Reported measurements

- K2Zn(H2O)6(SeO4)2: monoclinic angle β (lab-measured) 104.2 °
- Ca3SiO4Cl2: monoclinic angle β (lab-measured) 106.01 °
- XeF6 (phase I, monoclinic): monoclinic angle β (lab-measured) 91.9 °
- AgP2: monoclinic angle β (lab-measured) 113.48 °
- AlCl3 (monoclinic, D0_15 type): monoclinic angle β (lab-measured) 71.4 °
- KB3O5 (high-pressure monoclinic polymorph): monoclinic angle β (lab-measured) 104.4 °
- Ca5Al2(AsO4)4(OH)4(H2O)12 (tapiaite): monoclinic angle β (lab-measured) 116.7 °
- PuPO4 (monoclinic): monoclinic angle β (lab-measured) 103.8 °
- MnB4 (monoclinic): monoclinic angle β (lab-measured) 122.71 °
- CsB5O8 (α, P21/n setting, 298 K): monoclinic angle β (lab-measured) 101.16 °
- KPb2Cl5 (monoclinic): monoclinic angle β (lab-measured) 90.13 °
- CuWO2F4(H2O)4: monoclinic angle β (lab-measured) 103.5 °
- Mn2Au5 (Mn2Au5 type (mC14)): monoclinic angle β (lab-measured) 97.56 °
- ReCl4 (monoclinic, Re2Cl9 pairs in chains): monoclinic angle β (lab-measured) 93.17 °
- CoSb2: monoclinic angle β (lab-measured) 117.66 °
- CuK2(PO3)4: monoclinic angle β (lab-measured) 100.55 °
- Na9Sb(Ge2Se6)2 (monoclinic): monoclinic angle β (lab-measured) 122.1 °
- Si8Mg2Al2O20(OH)2(H2O)8 (palygorskite, monoclinic): monoclinic angle β (lab-measured) 95.8 °
- In(PO3)3 (C form): monoclinic angle β (lab-measured) 97.85 °
- Hg3AsSbS3 (tvalchrelidzeite, monoclinic): monoclinic angle β (lab-measured) 91.845 °
- Fe8.84S10 (pyrrhotite-5C, 100 K): monoclinic angle β (lab-measured) 89.982 °
- CaAl2Si3O10(H2O)3 (scolecite, pseudo-orthorhombic Fd setting): monoclinic angle β (lab-measured) 90.64 °
- Sn2F3BF4: monoclinic angle β (lab-measured) 111.31 °
- HSb3O8 (monoclinic): monoclinic angle β (lab-measured) 90.25 °
- NiTi (B19'): monoclinic angle β (lab-measured) 97.78 °
- Cu2SO5 (dolerophane): monoclinic angle β (lab-measured) 122 °
- SiO2 (low tridymite, monoclinic): monoclinic angle β (lab-measured) 105.6 °
- BeAlSiO4(OH) (euclase): monoclinic angle β (lab-measured) 100.3 °
- Rb3(AlSe2)3(GeSe2)7 (monoclinic): monoclinic angle β (lab-measured) 90.36 °
- Na2LiNiF6 (cryolite type): monoclinic angle β (lab-measured) 90.4 °
- (NH4)2Mg(MoO4)2(H2O)2 (kröhnkite type): monoclinic angle β (lab-measured) 110.57 °
- Na4Zr2Si8O22 (vlasovite): monoclinic angle β (lab-measured) 100.4 °